LaGa2 has a band gap of 0 eV. It is a metal.

La2IOs2 is a metal ($E_g$ = 0 eV).

The band gap of lanthanum(III) telluride (La2Te3) is about 1.4 eV.

The band gap of lanthanum titanium trioxide is 0.2 eV.